Laboratory data

In the laboratory, Pu (Im-3m, ε, bcc) shows a density of 16.51 g/cm³.
In the laboratory, NaAl2(AlSi3O10)(OH)2 (C2/c, paragonite-2M1, calculated from X-ray cell) shows a density of 2.893 g/cm³.
In the laboratory, CeB6 (cubic) shows a density of 4.797 g/cm³.
In the laboratory, La8Al13Sn3 (P6/mmm, powder, Ce8Al13Sn3 type, calculated from X-ray cell) shows a density of 4.925 g/cm³.
According to lab measurements, Na2B5O8(OH)(H2O)2 (Pna21, calculated from X-ray cell) has a density of 2.146 g/cm³.
According to lab measurements, Au0.886Cu0.114 (298 K) has a density of 18.36 g/cm³.
According to lab measurements, Na12Mg7(SO4)13(H2O)15 (R-3, löweite, calculated from X-ray cell) has a density of 2.364 g/cm³.
According to lab measurements, CaV2O6(H2O)4 (rossite, listed as specific gravity) has a density of 2.45 g/cm³.
In the laboratory, CaCN2 (given as specific gravity) shows a density of 2.29 g/cm³.
In the laboratory, CeAl3(OH)6(PO4)2 (florencite) shows a density of 3.58 g/cm³.
In the laboratory, MnSO4(H2O)5 (triclinic, 288 K) shows a density of 2.103 g/cm³.
According to lab measurements, Ta (293 K) has a density of 16.8 g/cm³.
In the laboratory, Cu3SnS4 (kuramite, tetragonal) shows a density of 4.56 g/cm³.
According to lab measurements, CaF2 (77.4 K) has a density of 3.2085 g/cm³.
In the laboratory, Na3AlF6 (cryolite, from specific gravity) shows a density of 2.97 g/cm³.
In the laboratory, As (hexagonal) shows a density of 5.778 g/cm³.
In the laboratory, Mn(ClO4)2(H2O)6 (hexagonal, Mg(ClO4)2(H2O)6 (H4_11) type) shows a density of 2.102 g/cm³.
In the laboratory, CaS (oldhamite, cubic) shows a density of 2.58 g/cm³.
In the laboratory, Cr2O3 (R-3c, corundum) shows a density of 5.21 g/cm³.
According to lab measurements, Al2O3 (R-3c, corundum, sapphire) has a density of 3.99 g/cm³.
In the laboratory, Sr (Fm-3m, α, fcc (A1), 298 K) shows a density of 2.577 g/cm³.
In the laboratory, C0.60H0.40 (amorphous, film, hydrogenated amorphous carbon, PECVD below 300 C, high ion energy, sp3 rich; composition in atomic fractions) shows a density of 1.48 g/cm³.
In the laboratory, Pb(Yb0.5Nb0.5)O3 (perovskite-type) shows a density of 9.015 g/cm³.
In the laboratory, BaMnO3 (P63/mmc, β, hexagonal) shows a density of 6.11 g/cm³.
According to lab measurements, Cd3(SO4)3(H2O)8 (298 K) has a density of 3.1 g/cm³.
According to lab measurements, KAlSi3O8 (sanidine) has a density of 2.58 g/cm³.
In the laboratory, Ca9B26O34(OH)24Cl4(H2O)13 (P1, pringleite, from cell) shows a density of 2.11 g/cm³.
In the laboratory, Sn (β (white, tetragonal)) shows a density of 7.298 g/cm³.
According to lab measurements, Ag0.9La3SiS7 (hexagonal, X-ray density) has a density of 4.684 g/cm³.
According to lab measurements, V2O3 (293 K) has a density of 4.87 g/cm³.
In the laboratory, U3O8 (α) shows a density of 8.43 g/cm³.
In the laboratory, Ti41.5Zr2.5Hf5Cu37.5Ni7.5Si1Sn5 (amorphous, bulk metallic glass) shows a density of 7 g/cm³.